SiO2 (298 K) | experimental | standard entropy 41.84 J/(mol K)
KBF4 (298 K) | experimental | standard entropy 152 J/(mol K)
NaAlSi2O6 (jadeite, 298.15 K) | experimental | standard entropy 132 J/(mol K)
Ca3Al2Si3O12 (grossular, 298 K) | experimental | standard entropy 260.12 J/(mol K)
SrMoO4 (tetragonal, 298 K) | experimental | standard entropy 128.9 J/(mol K)
CuSO4(H2O)3 (298 K) | experimental | standard entropy 222 J/(mol K)
MnO2 (298 K) | experimental | standard entropy 53.05 J/(mol K)
NaAlSi2O6(H2O) (analcime, 298.15 K) | experimental | standard entropy 227.7 J/(mol K)
SnSO4 (298.15 K) | experimental | standard entropy 138.3 J/(mol K)
Ca6Al2(SO4)3(OH)12(H2O)3 (298 K) | experimental | standard entropy 646.6 J/(mol K)
CaHPO4(H2O)2 (298 K) | experimental | standard entropy 189 J/(mol K)
Fe2TiO5 (pseudobrookite, 298 K) | experimental | standard entropy 156.48 J/(mol K)
HgBr (298 K) | experimental | standard entropy 111.4 J/(mol K)
Ag2S (298 K) | experimental | standard entropy 146 J/(mol K)
La (hcp, 298 K) | experimental | standard entropy 56.9 J/(mol K)
CsF (298 K) | experimental | standard entropy 88 J/(mol K)